Experimental results

- SiO2 (coesite, 298 K): formation enthalpy (measured) -906 kJ/mol